Experiment gives SnI4 a melting point of 144 °C.
Experiments find that CaCl2(H2O)4 has a melting point of 39 °C.